Measured properties

[experimental] Co (P63/mmc, hcp, 293 K): longitudinal speed of sound = 5730 m/s
[experimental] Bi (R-3m, α-As type): longitudinal speed of sound = 2298 m/s
[experimental] Te (hexagonal, 293 K): longitudinal speed of sound = 2610 m/s
[experimental] Pb (polycrystal, isotropic, unbounded solid, 293 K): longitudinal speed of sound = 1960 m/s
[experimental] Al70.4Pd21.2Mn8.4 (icosahedral quasicrystal): longitudinal speed of sound = 6195 m/s
[experimental] SiO2 (quartz, along a): longitudinal speed of sound = 5700 m/s
[experimental] W: longitudinal speed of sound = 5410 m/s
[experimental] LiNbO3 (along a): longitudinal speed of sound = 6560 m/s
[experimental] LiNbO3 (along a): longitudinal speed of sound = 6590 m/s
[experimental] SiC (ceramic, sintered, typical value): longitudinal speed of sound = 12000 m/s
[experimental] Al (approximate typical value, 298 K): longitudinal speed of sound = 6400 m/s
[experimental] Cd (P63/mmc, hcp, 293 K): longitudinal speed of sound = 2980 m/s